Measured properties

| composition | refractive index, experimental |
|---|---|
| Al2O3 (R-3c, corundum, natural ruby and sapphire) | 1.77 |
| LaBGeO5 (at 404.7 nm, undoped, along c, 296 K) | 1.8925 |
| KMgSO4Cl(H2O)3 (at 589 nm, kainite, greatest principal value) | 1.516 |
| PbCO3 (Pnma, at 578.2 nm, cerussite, greatest principal value) | 2.0762 |
| PbWO4 | 2.16 |
| Cu2AsO4(OH) (at 589 nm, olivenite, greatest principal value) | 1.86 |
| GaAs (F-43m, at 1000 nm, zincblende, 298 K) | 3.42 |
| CaCO3 (powder, pigment, single average value) | 1.58 |
| CuO (at 632.8 nm) | 2.7 |
| Ag (film, at 400 nm, evaporated) | 0.075 |
| NaNO2 (at 1065 nm, greatest principal value) | 1.6365 |
| CoSiF6(H2O)6 (at 589 nm, greatest principal value) | 1.3872 |
| CdS (at 671 nm, greenockite, lithium light) | 2.43 |
| Cr (film, at 550 nm) | 2 |
| BeAl2O4 (at 589 nm, chrysoberyl, synthetic alexandrite, Czochralski-grown, colour-change doped, least principal value) | 1.74 |
| MgF2 (polycrystal, at 587.6 nm) | 1.389 |
| Pb3(CO3)2(OH)2 | 2 |
| CaSO4(H2O)0.5 (at 589 nm, hemihydrate, middle principal value) | 1.5595 |
| TiO2 (I41/amd, at 589 nm, anatase, mean refractive index over directions) | 2.524 |
| AgGaS2 (at 625 nm, along c, 293 K) | 2.5116 |
| LiNbO3 (R3c, at 600 nm, congruent composition, in the basal plane) | 2.3002 |
| CaV2P2O10(H2O)5 (at 589 nm, sincosite, in the basal plane) | 1.68 |
| KCa4Si8O20F(H2O)8 (apophyllite, red light, along c) | 1.5331 |
| BaTiO3 (cubic perovskite, paraelectric phase) | 2.4 |